{"formula": "Ti (at 3.14 nm, near absorption edge, low-absorption side)", "source": "experimental", "extinction coefficient": 0.00049}
{"formula": "C (film, at 1500 nm, indicative)", "source": "experimental", "extinction coefficient": 0.085}
{"formula": "Au (film, at 2500 nm, indicative, varies with preparation)", "source": "experimental", "extinction coefficient": 17.3}
{"formula": "Cr3Si (film, at 1549.8 nm, polycrystalline film)", "source": "experimental", "extinction coefficient": 2.501}
{"formula": "GaAs (at 248 nm)", "source": "experimental", "extinction coefficient": 4.084}
{"formula": "Fe (at 633 nm)", "source": "experimental", "extinction coefficient": 3.0689}
{"formula": "C (at 550 nm, graphite)", "source": "experimental", "extinction coefficient": 1.35}
{"formula": "PbS (Fm-3m, at 589 nm, galena, fresh cleavage face)", "source": "experimental", "extinction coefficient": 1.719}
{"formula": "Ti (at 400 nm)", "source": "experimental", "extinction coefficient": 2.69}
{"formula": "Al (at 495.9 nm)", "source": "experimental", "extinction coefficient": 5.84}
{"formula": "Ag (at 600 nm, 298 K)", "source": "experimental", "extinction coefficient": 3.9981}
{"formula": "HfSi2 (film, at 1549.8 nm, polycrystalline film)", "source": "experimental", "extinction coefficient": 2.036}
{"formula": "LiNbO3 (at 47620 nm, along c)", "source": "experimental", "extinction coefficient": 2.6}
{"formula": "CdTe (at 700 nm)", "source": "experimental", "extinction coefficient": 0.21}
{"formula": "Hf (at 1240 nm, along c)", "source": "experimental", "extinction coefficient": 3}
{"formula": "W (at 563.6 nm)", "source": "experimental", "extinction coefficient": 2.76}
{"formula": "Co (at 633 nm)", "source": "experimental", "extinction coefficient": 4.1703}
{"formula": "Se (at 410 nm, in the basal plane)", "source": "experimental", "extinction coefficient": 0.7219}
{"formula": "ZnS (at 60 nm, cubic)", "source": "experimental", "extinction coefficient": 0.26}
{"formula": "SiO (amorphous, film, at 563.6 nm)", "source": "experimental", "extinction coefficient": 0.02153}
{"formula": "Cu (yellow light)", "source": "experimental", "extinction coefficient": 2.62}
{"formula": "GaAs (at 632 nm, 298 K)", "source": "experimental", "extinction coefficient": 0.19}
{"formula": "V (at 12398 nm)", "source": "experimental", "extinction coefficient": 45.89}
{"formula": "Fe (at 532 nm, 298 K)", "source": "experimental", "extinction coefficient": 3.33}